Researchers measured GaAs0.97N0.03 (film, strained layer on GaAs, with GaAs) and found that its size of the valence band offset is 11 meV.